compound	extinction coefficient (experimental)
Al (film, at 492 nm, vacuum-evaporated, 1961 high-purity film)	5.5
Ge2Sb2Te5 (amorphous, film, at 780 nm, 298 K)	1.4
InP (at 495.9 nm)	0.511
CdTe (at 248 nm)	2.06
Ge (at 563.5 nm)	2.049
Si (at 441.6 nm)	0.17
Ti (at 633 nm)	2.93
Cr (at 1880 nm, 298 K)	5.95